Laboratory data

Task: give the experimental result for FeAsS (arsenopyrite type, 298 K).
Answer: unit cell b = 5.702 Å

Task: give the experimental result for CdI2 (P63mc, C27 type).
Answer: unit cell a = 4.25 Å

Q: What unit cell has been measured for CdCr1.95Ti0.07Se4 (cubic)?
A: a = 10.737 Å.

Task: give the experimental result for Si0.218V0.694B0.088 (Pm-3n, A15).
Answer: unit cell a = 4.722 Å